Laboratory data

[experimental] TiO (296.3 K): heat capacity = 39.82 J/(mol K)
[experimental] NaCl (300 K): heat capacity = 49 J/(mol K)